Bandgap
- Hg₃Mg₅: 0 eV
- Mg₃Sb₂: 0.82 eV